Experiment gives NiO (Fm-3m, rock-salt, approximate, gap for the d states) a band gap of 4.0 eV.
Experiments find that Si (amorphous, film, hydrogenated, deposited from silane) has a band gap of 1.7 eV.
Experiments find that In2Se3 (α, hexagonal) has a band gap of 1.2 eV.
Experiments find that SrTiO3 (cubic, 0 K) has a band gap of 3.4 eV.
Experiments find that Fe2O3 (α, hematite) has a band gap of 2.1 eV.
Experiment gives K2SnAs2S6 a band gap of 1.89 eV.
Experiments find that CdS (Pt-loaded photocatalyst) has a band gap of 2.3 eV.
Experiments find that Ga0.73In0.27P (film, indirect, photoluminescence, 80 K) has a band gap of 2.3 eV.
Experiments find that PdSe (thermal gap) has a band gap of 0.2 eV.
Experiment gives PbS (Fm-3m, galena, approximate value) a band gap of 0.41 eV.
Experiment gives CuInS2 (photocathode material) a band gap of 1.45 eV.
Experiment gives MgY6Si2S14 (hexagonal) a band gap of 2.26 eV.
Experiment gives AlP (F-43m, zincblende, indirect) a band gap of 2.5 eV.
Experiment gives ZnO (film, sputtered film) a band gap of 3.24 eV.
Experiments find that SiC (P63mc, 6H, exciton energy gap, binding energy not added, 300 K) has a band gap of 2.98 eV.
Experiment gives Al0.87Ga0.13N (film, direct, extrapolated from squared intensity, EELS) a band gap of 6.09 eV.
Experiment gives CuGaSe2 (free exciton energy plus binding energy, photoluminescence, 4.2 K) a band gap of 1.73 eV.
Experiment gives C (Fd-3m, diamond, 298 K) a band gap of 5.5 eV.
Experiment gives La2O3 (approximate) a band gap of 6.0 eV.
Experiments find that SnO2 (rutile) has a band gap of 3.5 eV.
Experiment gives Cu2S a band gap of 1.2 eV.
Experiment gives Pb4(BO3)2SO4 a band gap of 3.65 eV.
Experiment gives CaSe (indirect, X-Γ, 2 K) a band gap of 3.85 eV.
Experiment gives InN (P63mc, film, wurtzite, A transition, strain-corrected, spectroscopic ellipsometry, 298 K) a band gap of 0.68 eV.